According to lab measurements, Na2UO4 (α, 298.15 K) has a heat capacity of 146.7 J/(mol K).
In the laboratory, Bi2S3 (solidified from melt, 284 to 372 K) shows a heat capacity of 129 J/(mol K).